Measured properties

When Ni0.826Cr0.097Al0.077 (ternary interdiffusion, diagonal term AlAl, Ni as solvent, for Al, 1373 K) is measured, the diffusion coefficient is 2.87e-10 cm²/s.
Researchers measured H1.68MoO3 (red monoclinic, hydroxyl hydrogen population only, for H, 295 K) and found that its diffusion coefficient is 4e-06 cm²/s.
When Ag (for Ag, 733 K) is measured, the diffusion coefficient is 8e-14 cm²/s.
Researchers measured Fe (chemical diffusion, 0-3.4 at% W, for W, 1603 K) and found that its diffusion coefficient is 1e-09 cm²/s.
Researchers measured AgBr (average over 0-0.1 mol% Pb2+, for Pb, 623 K) and found that its diffusion coefficient is 2e-08 cm²/s.
Researchers measured Ge (for Ga, 1123 K) and found that its diffusion coefficient is 6e-13 cm²/s.
When Nd0.8Sr0.2CoO3 (perovskite, for O, 298 K) is measured, the diffusion coefficient is 1.4e-11 cm²/s.
When SiO2 (amorphous, vitreous silica, for Ag, 1273 K) is measured, the diffusion coefficient is 7e-07 cm²/s.
Researchers measured La0.6Sr0.4Co0.8Ni0.2O3 (tracer, oxygen-deficient (3-delta), pO2 70 kPa, for O, 973 K) and found that its diffusion coefficient is 3e-08 cm²/s.
Researchers measured La0.6Sr0.4CoO3 (perovskite, chemical diffusion, 0.1 bar O2, oxygen-deficient, for O, 973 K) and found that its diffusion coefficient is 1e-06 cm²/s.
Researchers measured LiNi0.8Co0.15Al0.05O2 (layered, approximate, for Li, 298 K) and found that its diffusion coefficient is 3e-10 cm²/s.
When Ag0.872Pd0.128 (partial (intrinsic) coefficient in chemical gradient, for Ag, 983 K) is measured, the diffusion coefficient is 2.21e-11 cm²/s.
Researchers measured LiNbO3 (chemical diffusion of Li2O, in-diffusion, crystal initially of intermediate nonstoichiometry, for Li, 1373 K) and found that its diffusion coefficient is 6.7e-08 cm²/s.
Researchers measured Fe (Fm-3m, γ, dilute solid solution, for H, 1373 K) and found that its diffusion coefficient is 0.00028 cm²/s.
When Sm0.5Sr0.5CoO3 (tracer, oxygen content 3-delta, for O, 1163 K) is measured, the diffusion coefficient is 8.6e-07 cm²/s.
Researchers measured Si (amorphous, for B, 673 K) and found that its diffusion coefficient is 6e-14 cm²/s.